Values from experiment

| compound | activation energy of diffusion [kJ/mol], experimental |
|---|---|
| V (for Fe, 1115 to 1444 K) | 295.2 |
| Fe (γ, for Cr) | 292 |
| Zr (Im-3m, β (bcc), for N) | 128.5 |
| V (for C, 333 to 2098 K) | 116 |
| Fe0.903Cr0.097 (for Fe, 1050 to 1098 K) | 219.4 |
| Fe (austenite (γ, fcc), for Nb) | 264 |
| Te (polycrystal, for Se, 593 to 713 K) | 119.7 |
| Al2O3 (polycrystal, for Pm, 1473 to 1773 K) | 474 |
| Pr (for Cu, 930 to 1060 K) | 75.8 |
| Al2O3 (R-3c, α, high-temperature regime, intrinsic, crushed particles, for O) | 636 |
| Co0.698Ni0.302 (for Ni, 1321 to 1519 K) | 271.3 |
| Pd (alpha-phase Pd-D, mean of several studies, for D) | 21.52 |
| SiO2 (quartz, 3He, for He) | 84.5 |
| Ce (δ, for Ce, 992 to 1044 K) | 90 |
| NaAlSi3O8 (albite, for K, 873 to 1273 K) | 296 |
| Fe3Al (Fm-3m, DO3, for Fe) | 278 |